Values from experiment

| compound | unit cell, experimental |
|---|---|
| NdCu2Si2 (I4/mmm, powder, ThCr2Si2 type, 300 K) | a = 4.06 Å, c = 9.93 Å |
| Ca (Im-3m, bcc, high-temperature form, stable from 464 C to melting point, purity >99.9%) | a = 4.48 Å |
| RbHo2Fe4As4O2 (I4/mmm, 12442) | a = 3.87 Å, c = 31.24 Å |
| Ho2Co7B3 (P6/mmm, 298 K) | a = 5.04 Å |